What is the gap of lutetium aluminium garnet? It is about 7.0 eV. With a gap of around 3.5 eV, zinc aluminum selenide is a wide-gap material.